Energy gap
- ZnIn2S4 (hexagonal): 2.29 eV
- thallium indium diselenide: 1.21 eV